Experimental results

## H2 (solid, para-hydrogen, 13.803 K)
Lab-measured results
static permittivity: 1.3

## BeO (hexagonal, constant stress, along c, 298 K)
Lab-measured results
static permittivity: 7.7

## Sr0.2Ca0.8TiO3 (ceramic, microwave frequency)
Lab-measured results
static permittivity: 181

## Bi0.5Pb0.5Gd0.075Fe0.425Ti0.5O3 (ceramic, tetragonal perovskite, at 100 kHz, 298 K)
Lab-measured results
static permittivity: 196

## Li2MoO4 (R-3, ceramic, rhombohedral, microwave frequency, 95.7% dense, cold sintered)
Lab-measured results
static permittivity: 5.6

## SiO2 (quartz, effective value for high-frequency thickness-mode transducer, in the basal plane)
Lab-measured results
static permittivity: 4.6

## Ba0.55Sr0.45TiO3 (film, 200 nm film, ECR sputtered, Pt electrodes)
Lab-measured results
static permittivity: 320

## YbMnO3 (hexagonal, small-signal, approximate, along c, 298 K)
Lab-measured results
static permittivity: 20

## B4NH (film, at 10 kHz, CVD membrane grown at 470 C, NH3/B2H6 flow ratio 0.76, approximate composition)
Lab-measured results
static permittivity: 7

## CdS (hexagonal, in the basal plane)
Lab-measured results
static permittivity: 9.3

## BeO (microwave)
Lab-measured results
static permittivity: 6.6

## Pb3MgNb2O9 (perovskite, relaxor, weak field, 298 K)
Lab-measured results
static permittivity: 8500

## H2O (ice, from Curie-Weiss fit to data, along c, 273 K)
Lab-measured results
static permittivity: 106

## Ba(Ti0.4Ni0.3W0.3)O3 (ceramic, at microwave frequency)
Lab-measured results
static permittivity: 20

## C (Fd-3m, film, diamond, CVD diamond coating)
Lab-measured results
static permittivity: 5.5

## MgO (periclase, typical rounded value, at MHz to GHz)
Lab-measured results
static permittivity: 9

## BaTiO3 (ceramic, poled ceramic, along poling axis, constant stress (free))
Lab-measured results
static permittivity: 1700

## MgTa1.5Nb0.5O6 (ceramic, microwave frequency)
Lab-measured results
static permittivity: 28

## Si (at 1 MHz)
Lab-measured results
static permittivity: 12

## Al2O3 (film, approximate, gate dielectric film)
Lab-measured results
static permittivity: 10

## LaAlO3 (microwave, 77 K)
Lab-measured results
static permittivity: 24

## LiTaO3 (constant strain, in the basal plane)
Lab-measured results
static permittivity: 41

## Al2O3 (ceramic, 99% alumina ceramic, density 3.83 g/cm3, 300 K)
Lab-measured results
static permittivity: 9.4

## BeO (ceramic, at 25 GHz, 99.5% BeO ceramic, 573 K)
Lab-measured results
static permittivity: 6.3

## SrSO4 (celestine, along a)
Lab-measured results
static permittivity: 8.3

## Si (high purity, 298 K)
Lab-measured results
static permittivity: 12

## NH4H2PO4 (at 9.4 GHz, along a, 298 K)
Lab-measured results
static permittivity: 55

## ZnTe
Lab-measured results
static permittivity: 9.9

## Pb(NbO3)2 (ceramic, orthorhombic, small-signal, approximate, 298 K)
Lab-measured results
static permittivity: 280

## BaTi0.92Ga0.08O2.96 (P63/mmc, ceramic, hexagonal, 6H BaTiO3 type, microwave frequency, sintered in oxygen)
Lab-measured results
static permittivity: 74

## (Nd0.5La0.5)(Mg0.5Ti0.5)O3 (ceramic, microwave frequency)
Lab-measured results
static permittivity: 28

## LaSrGaO4 (I4/mmm, K2NiF4 type, 298 K)
Lab-measured results
static permittivity: 22